Values from experiment

| formula | diffusion prefactor D0 [cm²/s], experimental |
|---|---|
| Ti (β, bcc, low-temperature term of two-exponential fit, for Ti) | 0.00036 |
| InAs (for As) | 3e+07 |
| Fe (Fm-3m, γ, for Ni, 1203 to 1323 K) | 0.77 |
| Ni (for W) | 2 |